CdEr2S4 has a 1.8 eV forbidden gap. FePS possesses a forbidden gap of about 0.25 eV. The forbidden gap of Ti0.2Ta0.8S2 is 0 eV, as it is metallic. For AsI3(S8)3, Eg = 2.31 eV.